Measurements on TiO2 (tetragonal, 298 K) yield an elastic constant C66 of 193 GPa. By experiment, one obtains for HgIn2Te4 (I-42m, defect stannite, 77 K) an elastic constant C66 of 24.1 GPa.